formula	cohesive energy (experimental) [kJ/mol]
Cu (heat of atomisation)	339
Ne (fcc)	1.9
Cu (standard atomisation enthalpy at 298 K, 298.15 K)	341
Se (standard enthalpy of atomization at 298 K, 298 K)	227
Sm (enthalpy of sublimation at 298 K, 298 K)	207
Li (heat of atomization at 298 K, 298 K)	162
Ca (enthalpy of atomization at 298 K, 298 K)	177
C (graphite, standard enthalpy of atomisation at 298 K, 298 K)	715
Mo (atomization enthalpy at 25 C, 298 K)	658
Pd (atomisation enthalpy)	378
Sr (enthalpy of atomisation at 298 K, 298 K)	163
Ba (standard enthalpy of atomisation)	177